Laboratory data

In the laboratory, NaBO2 (298 K) shows a formation enthalpy of -977 kJ/mol.